According to lab measurements, Nb (700 K) has a thermal conductivity of 0.6 W/(cm K).
According to lab measurements, Au (90 K) has a thermal conductivity of 3 W/(cm K).